Values from experiment

PdPS (Pbcn, PdPS type, for P-P) | lab-measured | bond length 2.206 Å
BaTiO3 (tetragonal, short Ti-OI bond, apical oxygen, for Ti-O, 291 K) | lab-measured | bond length 1.86 Å
HgI2 (yellow, two nearest I neighbours, for Hg-I) | lab-measured | bond length 2.62 Å
Ca7(SiO4)3(OH)2 (chegemite, average over silicate tetrahedra, for Si-O) | lab-measured | bond length 1.64 Å
Y7I12Fe (R-3, for Y-Fe) | lab-measured | bond length 2.621 Å
Al4.8Si1.2O9.6 (Pbam, 2/1-mullite, tetrahedral T*-O4, partly occupied site, average structure, for (Al,Si)-O) | lab-measured | bond length 1.8518 Å
NaCrS2 (for Na-S) | lab-measured | bond length 2.82 Å
KAl(MoO4)2 (P-3m1, for K-O) | lab-measured | bond length 2.851 Å